Er is a metal, with no bandgap. Cu3DyS3 is a semiconductor. Its bandgap is around 1.6 eV.